Experimental results

compound, source, Pockels coefficient [pm/V]
"NH4H2AsO4 (tetragonal, r63)", experimental, 9.2
"KH2PO4 (at 633 nm, r63, low frequency (audio or lower))", experimental, 11
CdTe (298 K), experimental, 6.8
"Bi12SiO20 (sillenite, r41)", experimental, 4
Bi12SiO20 (r41), experimental, 4.5
"GaAs (r41, clamped)", experimental, -1.5
"LiIO3 (at 633 nm, r41)", experimental, 1.4
"KNbO3 (orthorhombic (mm2), r13, unclamped)", experimental, 28
"LiNbO3 (at 633 nm, r22, unclamped, absolute value, congruent, 1 mol% ZrO2, 298 K)", experimental, 6.2
"CdTe (F-43m, at 27950 nm, zincblende, r41, unclamped)", experimental, 5
"KH2PO4 (at 589 nm, r63, clamped, 294 K)", experimental, 8.89
"LiNbO3 (at 633 nm, r22 (r222), unclamped, congruent undoped, 298 K)", experimental, 6.4
"BaTiO3 (at 546 nm, tetragonal, r51, high frequency (clamped))", experimental, 820